Ti (73 K) by measurement -> elastic constant C33 189.4 GPa
Ho (P63/mmc, hcp) by measurement -> elastic constant C33 79.6 GPa
NaAlSi3O8 (low albite, triclinic; x2 parallel to b, x1 perpendicular to b and c) by measurement -> elastic constant C33 179.5 GPa
Hf (P63/mmc, hcp, 298 K) by measurement -> elastic constant C33 196.9 GPa